Reported measurements

Experiments find that SiO2 has a cohesive energy of 433 kcal/mol.
Experiment gives Bi (sublimation enthalpy at 298 K, 298 K) a cohesive energy of 50 kcal/mol.
Experiment gives Y (enthalpy of atomisation at 298 K, 298.15 K) a cohesive energy of 101 kcal/mol.
Experiments find that Na (heat of sublimation, 298 K) has a cohesive energy of 26 kcal/mol.
Experiments find that Pt (sublimation enthalpy at 298 K, 298 K) has a cohesive energy of 130 kcal/mol.
Experiments find that Rb (bcc, heat of sublimation) has a cohesive energy of 20 kcal/mol.
Experiment gives Cu (sublimation heat extrapolated to 0 K, 0 K) a cohesive energy of 82 kcal/mol.
Experiments find that Sm has a cohesive energy of 50 kcal/mol.
Experiments find that Re (enthalpy of atomisation at 298 K, 298 K) has a cohesive energy of 185 kcal/mol.
Experiment gives Rh (298 K) a cohesive energy of 138 kcal/mol.
Experiments find that Pb (heat of atomization at 300 K or melting point, whichever lower) has a cohesive energy of 47 kcal/mol.
Experiments find that Pr (standard sublimation enthalpy at 298 K, derived from high-temperature vapour data, 298 K) has a cohesive energy of 78 kcal/mol.
Experiments find that Ba (Im-3m, bcc, heat of sublimation) has a cohesive energy of 42 kcal/mol.
Experiment gives Al (enthalpy of atomization at 298 K, 298 K) a cohesive energy of 79 kcal/mol.
Experiments find that Cr (sublimation enthalpy at 25 C, 298 K) has a cohesive energy of 95 kcal/mol.
Experiments find that Zn (heat of sublimation at melting point) has a cohesive energy of 31 kcal/mol.
Experiments find that B2O3 (atomization enthalpy at 298.15 K, 298.15 K) has a cohesive energy of 754 kcal/mol.
Experiment gives MgBr2 a cohesive energy of 223 kcal/mol.
Experiments find that Cu (sublimation enthalpy at 25 C, 298 K) has a cohesive energy of 81 kcal/mol.
Experiment gives Sn (enthalpy of atomization from standard state, 298 K) a cohesive energy of 72 kcal/mol.
Experiment gives LiI (298 K) a cohesive energy of 130 kcal/mol.
Experiment gives Au (corrected to 0 K, 0 K) a cohesive energy of 83 kcal/mol.
Experiment gives BeO (atomization energy per formula unit) a cohesive energy of 281 kcal/mol.
Experiment gives Kr (Fm-3m, fcc, 0 K) a cohesive energy of 2.7 kcal/mol.